Energy gap
- Li₂HgSnSe₄: 1.93 eV
- lithium bismuthide: 0.7 eV